Measured properties

Researchers measured Gd5Si3 (hexagonal) and found that its magnetic order is antiferromagnetic.
Researchers measured FePt3 (disordered) and found that its magnetic order is ferromagnetic.
When Nd3Co12NiB2 is measured, the magnetic order is ferromagnetic.
When CrS2 (film, 1T, CVD-grown thin crystallites on mica, ferromagnetic at room temperature) is measured, the magnetic order is ferromagnetic.